Values from experiment

composition & method & linear thermal expansion coefficient [10⁻⁶/K] \\
\hline
SiO2 (fibers) & experiment & 0.55 \\
Nb (polycrystal, bcc, 99.97 wt%, recrystallized) & experiment & 7.2 \\
ZrO2 (baddeleyite, 293 to 1273 K) & experiment & 7.1 \\
Al (298 K) & experiment & 21 \\
C (polycrystal, pyrolytic graphite, parallel to deposition surface, in the basal plane, 293 to 473 K) & experiment & -0.8 \\
Ni (polycrystal, fcc, 99.97% min purity commercial nickel, 294 to 1144 K) & experiment & 17 \\
Ni (electrodeposited, 298 K) & experiment & 14 \\
Tm2O3 (Ia-3, C-type rare earth, approximate, common value for several rare-earth oxides, 298 to 933 K) & experiment & 8.1 \\
CdI2 (323 K) & experiment & 29 \\
WC (along a, 295 to 673 K) & experiment & 5.2 \\
Sn (tetragonal, 293 to 313 K) & experiment & 23 \\
GaAs (773 K) & experiment & 7 \\
Mg (along c, 293 to 373 K) & experiment & 26 \\
Cu (annealed wire, 293 K) & experiment & 17 \\
Pu (β, monoclinic, mean of principal coefficients; sample contained 2% uranium, 356 to 525 K) & experiment & 38 \\
AlN (hexagonal) & experiment & 4.8 \\